Task: give the experimental result for Hg0.15Pb0.85.
Answer: superconducting temperature 6.75 K